Reported measurements

SiO2 (quartz, in the basal plane) by measurement -> linear thermal expansion coefficient 13.5 10⁻⁶/K
SiO2 (amorphous, vitreous silica aged at 1000 C, 293 K) by measurement -> linear thermal expansion coefficient 0.5 10⁻⁶/K
NaF (Fm-3m, NaCl structure, 100 K) by measurement -> linear thermal expansion coefficient 15.4 10⁻⁶/K
Zn2GeO4 (average below room temperature) by measurement -> linear thermal expansion coefficient -3.4 10⁻⁶/K
AlN (ceramic, substrate ceramic, 298 to 773 K) by measurement -> linear thermal expansion coefficient 4.4 10⁻⁶/K
Ti (polycrystal, commercially pure 99.5 wt% Ti, annealed, 294 to 373 K) by measurement -> linear thermal expansion coefficient 8.7 10⁻⁶/K
Al2O3 (α, along c, 293 K) by measurement -> linear thermal expansion coefficient 5.8 10⁻⁶/K
C (graphite, approximately constant over range, along c, 273 to 1073 K) by measurement -> linear thermal expansion coefficient 28.3 10⁻⁶/K